In the laboratory, SiC (ceramic, pressureless sintered, 3.12 g/cm3) shows a Poisson's ratio of 0.14.

In the laboratory, Al2O3 (film, PLD coating, amorphous matrix with 2-5 nm Al2O3 nanocrystals) shows a Poisson's ratio of 0.294.

In the laboratory, Ni (isotropic aggregate, 293 K) shows a Poisson's ratio of 0.312.

In the laboratory, RbCl (Fm-3m, polycrystal, NaCl structure, Voigt-Reuss-Hill average of single-crystal constants, 298 K) shows a Poisson's ratio of 0.298.

In the laboratory, Ca3Al2(SiO4)3 (grossular garnet, isotropic average from elastic moduli, 900 K) shows a Poisson's ratio of 0.242.

In the laboratory, NaCl (Fm-3m, rock salt, Hill average from single-crystal constants, 297 K) shows a Poisson's ratio of 0.252.

In the laboratory, Re (P63/mmc, hcp) shows a Poisson's ratio of 0.3.

In the laboratory, Ni (isotropic) shows a Poisson's ratio of 0.31.

In the laboratory, Cu3Sn (orthorhombic Cu3Ti type) shows a Poisson's ratio of 0.33.

In the laboratory, Co2SiO4 (isotropic, derived from measured elastic moduli, 500 K) shows a Poisson's ratio of 0.316.

According to lab measurements, TiB2 has a Poisson's ratio of 0.12.

According to lab measurements, Sm has a Poisson's ratio of 0.282.